Experimental results

GaAs by measurement -> exciton binding energy 0.0042 eV
Ge by measurement -> exciton binding energy 0.00415 eV